The gap is 1.24 eV for Cu₃AsS₄ and 2.6 eV for Mg₃As₂.